Measured properties

According to lab measurements, CaSiO3 (at 589 nm, wollastonite, mean index) has a refractive index of 1.6.

In the laboratory, S (at 535 nm, α, orthorhombic, middle principal value) shows a refractive index of 2.1.

According to lab measurements, Na1.55K0.35Mg1.64Ca0.07Sr0.04Ba0.07Fe0.04Al5.81Si30.22O72(H2O)21.01 (at 589 nm, ferrierite, natural sample, analysed composition, greatest principal value) has a refractive index of 1.5.

According to lab measurements, KSCN (Pbcm, at 589 nm, F5_9, orthorhombic, middle principal value) has a refractive index of 1.7.

According to lab measurements, NdCO3OH (at 589 nm, least principal value) has a refractive index of 1.7.

According to lab measurements, KH2PO4 (at 2000 nm, in air, along c) has a refractive index of 1.4.

According to lab measurements, Ca2MgAl2BSi4O15(OH) (at 589 nm, magnesioaxinite, greatest principal value) has a refractive index of 1.7.

In the laboratory, Bi4Ge3O12 (I-43d, 1% Nd-doped laser crystal, listed for 1.064 um emission) shows a refractive index of 2.

In the laboratory, LiAlSi2O6 (C2/c, at 589 nm, spodumene, middle principal value) shows a refractive index of 1.7.

In the laboratory, K2Mg(SO4)2(H2O)4 (C2/m, at 589 nm, leonite, greatest principal value) shows a refractive index of 1.5.

According to lab measurements, (ZrO2)0.9082(Yb2O3)0.0918 has a refractive index of 2.

In the laboratory, S (at 671 nm, orthorhombic, greatest principal value, 293 K) shows a refractive index of 2.2.

In the laboratory, AlH(UO2)(PO4)(OH)3(H2O)4 (at 589 nm, ranunculite, least principal value) shows a refractive index of 1.6.

In the laboratory, Al2SiO5 (P-1, at 589 nm, kyanite, mineral) shows a refractive index of 1.7.

In the laboratory, Cs2SO4 (Pnma, at 589 nm, orthorhombic, middle principal value) shows a refractive index of 1.6.

In the laboratory, RbCl (wavelength region 1-8 um, derived from dielectric constant) shows a refractive index of 1.5.

According to lab measurements, Ca2Al2SiO7 (at 589 nm, gehlenite, greatest principal value) has a refractive index of 1.7.

According to lab measurements, Mn0.58Fe0.42CO3 (at 589 nm, oligonite, trigonal, in the basal plane) has a refractive index of 1.8.

According to lab measurements, Bi0.9La0.1Fe0.98Mg0.02O3 (film, at 780 nm) has a refractive index of 2.5.

In the laboratory, Al2SiO5 (at 589 nm, fibrolite (sillimanite), birefringent) shows a refractive index of 1.7.

In the laboratory, Ca2PO4Cl (at 589 nm, greatest principal value) shows a refractive index of 1.7.

In the laboratory, CdS (at 589 nm, hexagonal, in the basal plane, 298 K) shows a refractive index of 2.5.

According to lab measurements, LiNbO3 (at 532 nm, along c) has a refractive index of 2.2.

In the laboratory, Be2BO3(OH) (at 670 nm, hambergite, middle principal value) shows a refractive index of 1.6.

In the laboratory, VOSO4(H2O)5 (at 589 nm, middle principal value) shows a refractive index of 1.6.

According to lab measurements, CaSO4 (powder) has a refractive index of 1.6.

In the laboratory, KCa4(Si4O10)2F(H2O)8 (at 589 nm, apophyllite, single listed value) shows a refractive index of 1.5.

In the laboratory, C (Fd-3m, at 400 nm, diamond, Type IIa) shows a refractive index of 2.5.

According to lab measurements, Fe(OH)2 (at 589 nm, in the basal plane) has a refractive index of 1.7.

In the laboratory, ZnRb2(SO4)2(H2O)6 (at 589 nm, middle principal value, 298 K) shows a refractive index of 1.5.

According to lab measurements, ZnO (film, at 632.8 nm, sputtered on glass, oriented) has a refractive index of 2.

According to lab measurements, TmPO4 (at 589 nm, in the basal plane) has a refractive index of 1.7.